Laboratory data

Experiments find that SmFe8Co2SiC0.5 (I41/amd, BaCd11 type) has a unit cell of a = 10.021 Å, c = 6.486 Å.
Experiments find that Bi4Ti3O12 (Aurivillius n=3) has a unit cell of a = 5.437 Å, b = 33.061 Å, c = 5.462 Å.
Experiment gives Ba2TbBi0.5Sb0.5O6 (polycrystal, cubic double perovskite) a unit cell of a = 8.451 Å.
Experiment gives KPO3 a unit cell of a = 14.02 Å, b = 4.54 Å, c = 10.28 Å.
Experiment gives BaGe (orthorhombic) a unit cell of a = 5.07 Å, b = 11.98 Å, c = 4.3 Å.
Experiments find that CeIrGe3 (I4mm, BaNiSn3 type) has a unit cell of a = 4.401 Å.
Experiments find that PuAl4 (UAl4 type) has a unit cell of c = 13.79 Å.
Experiment gives AgK2Co(NO2)6 (Fm-3, K3Co(NO2)6 type) a unit cell of a = 10.26 Å.
Experiments find that CaB2O4 (orthorhombic, Pnca setting) has a unit cell of a = 6.19 Å, b = 11.6 Å, c = 4.28 Å.
Experiments find that Ba(Mg0.5Te0.5)O3 (perovskite, (NH4)3FeF6 type) has a unit cell of a = 8.13 Å.
Experiments find that ZnO (P63mc, film, wurtzite, spray pyrolysis on glass, 0.3 M precursor, 145 nm thick, 298 K) has a unit cell of c = 5.222 Å.
Experiment gives Mn3C (Fe3C type) a unit cell of a = 4.53 Å, b = 5.08 Å, c = 6.772 Å.